Measured properties

When Nb3Si (P42/n, Ti3P type) is measured, the superconducting temperature is 0.29 K.
When Bi2Sr2CuO6 (approximate value) is measured, the superconducting temperature is 10 K.
When SnMo6Se8 (Chevrel phase) is measured, the superconducting temperature is 6.8 K.
When Bi2Sr2CuO6 (Bi-2201, approximate) is measured, the superconducting temperature is 10 K.
Researchers measured La1.89Ce0.11CuO4 (film, film on MgO with 40 nm BaTiO3 buffer) and found that its superconducting temperature is 25 K.
Researchers measured CeCu2Si2 (I4/mmm, ThCr2Si2 type) and found that its superconducting temperature is 0.7 K.
Researchers measured CeCu2Si2 (annealed in Cu atmosphere) and found that its superconducting temperature is 0.63 K.
When Mo0.274Re0.253Ru0.335Pd0.051Pt0.087 (P63/mmc, hcp) is measured, the superconducting temperature is 4.91 K.
Researchers measured YBa2Cu3O7 (oxygen deficit between 0 and 0.2) and found that its superconducting temperature is 93 K.
Researchers measured Ir and found that its superconducting temperature is 0.099 K.
When Cu61Sn39 (amorphous, metallic glass) is measured, the superconducting temperature is 1.9 K.
Researchers measured Mo3Ge (Pm-3n, film, A15, as-deposited, sputtered) and found that its superconducting temperature is 1.76 K.
Researchers measured HoBa2Cu3O7 (Pmmm, 123, maximum Tc; O7-delta) and found that its superconducting temperature is 93 K.
When YBa2Cu3O7 (Pmmm, orthorhombic, approximate, oxygen content 6.8 to 7) is measured, the superconducting temperature is 91 K.
When Nb3Sn (film, tin-vapour-diffused film on sapphire, sample MP1) is measured, the superconducting temperature is 18 K.
When Na0.38(H2O)1.33CoO2 (fully hydrated, onset, water content about 1.33) is measured, the superconducting temperature is 4.5 K.
Researchers measured ErBa2Cu3O7 (slightly oxygen deficient) and found that its superconducting temperature is 88 K.
Researchers measured Pb0.75Bi0.25 (amorphous, film) and found that its superconducting temperature is 6.9 K.
Researchers measured YBa2Cu3O7 (nominal O7) and found that its superconducting temperature is 94 K.
When CeCu2Si2 (polycrystal, annealed, highest Tc sample) is measured, the superconducting temperature is 0.64 K.
Researchers measured Bi2Sr2CaCu2O8 (bulk value) and found that its superconducting temperature is 84 K.
Researchers measured Ta5Mo15W25Re35Ru20 (P42/mnm, σ) and found that its superconducting temperature is 5.46 K.
When Tb0.05Y0.95Ni2B2C is measured, the superconducting temperature is 14.4 K.
Researchers measured Ho1.2Mo6S8 (R-3, Chevrel) and found that its superconducting temperature is 2 K.